| Material | Eg (eV) |
|---|---|
| diarsenic trisulfide (As2S3) | 2.5 |
| ZnTm2S4 | 3.6 |